Experimental results

Ni0.98Co0.02 (powder) by measurement -> magnetic order ferromagnetic
Cr (static spin-density wave along [100], low temperature) by measurement -> magnetic order antiferromagnetic
Tb2Fe14BH4.4 by measurement -> magnetic order ferrimagnetic
FeOOH (δ) by measurement -> magnetic order ferrimagnetic